Reported measurements

FeAl (Pm-3m, B2 (ordered bcc)) | experimental | Young's modulus 260 GPa
BaTiO3 (ceramic, piezoelectric ceramic, 298 K) | experimental | Young's modulus 110 GPa
Nd (dhcp) | experimental | Young's modulus 42.3 GPa
BN (polycrystal, hexagonal, pyrolytic, parallel to deposition surface, along a, 298 K) | experimental | Young's modulus 24.8 GPa